Measured properties

- Th (80 K): elastic constant C12 (measured) 48.2 GPa
- CuZn (adiabatic, 298 K): elastic constant C12 (measured) 109.7 GPa
- InAs (cubic, 298 K): elastic constant C12 (measured) 45.4 GPa
- K (adiabatic, 298 K): elastic constant C12 (measured) 3.14 GPa
- CoSi2 (film, 660 A film on Si(100), fitted to surface acoustic wave dispersion, 298 K): elastic constant C12 (measured) 138 GPa
- Li (78 K): elastic constant C12 (measured) 12.53 GPa
- Ca5(PO4)3F (fluorapatite, natural Durango crystal, adiabatic, 298 K): elastic constant C12 (measured) 48.8 GPa
- AlSb (adiabatic, 298 K): elastic constant C12 (measured) 44.2 GPa
- NaCl (rock salt): elastic constant C12 (measured) 12.7 GPa
- LiNbO3 (constant field): elastic constant C12 (measured) 53 GPa
- YLiF4 (tetragonal, 298 K): elastic constant C12 (measured) 60.9 GPa
- Fe (200 K): elastic constant C12 (measured) 135.8 GPa